Laboratory data

| formula | Vickers hardness [kgf/mm²], experimental |
|---|---|
| Ni3B (Pnma, Fe3C type) | 1190 |
| Ta (Im-3m, bcc, annealed, 298 K) | 90 |
| TiN (Fm-3m, NaCl type) | 2000 |
| SiC (HV 1 (1 kgf load)) | 3000 |